Experimental results

| composition | thermal conductivity [W/(cm K)], experimental |
|---|---|
| Nb (at least 99.9% pure, 14 K) | 2.49 |
| Mg2Sn (298 K) | 0.07 |
| Cu (highly purified specimen, 1000 K) | 3.52 |
| Al2O3 (ruby, Cr-doped laser crystal) | 0.42 |
| MgAl2O4 (spinel, natural ruby spinel, Cr and Fe impurities, 82.96 K) | 0.992 |
| Pt (1800 K) | 0.8 |
| Fe (99.998+% pure, recommended value, 80 K) | 1.68 |
| Zn0.9Cd0.1Sb (total, annealed at 450-500 C) | 0.013 |
| InSb (F-43m, zincblende, solid at the melting point, 798 K) | 0.046 |
| Ag (practically constant over the range, 100 to 1000 K) | 4.2 |
| Ge (electrical conductivity 1000 S/cm, 298 K) | 0.636 |
| InP (300 K) | 0.9 |
| Al6Si2O13 (mullite, 326.6 K) | 0.0323 |
| UO2.045 (ceramic, 96% dense, not corrected for porosity, 501 K) | 0.031 |
| AlP (300 K) | 0.9 |
| Al2O3 (R-3c, corundum, along 60 degrees to c, 343.2 K) | 0.297 |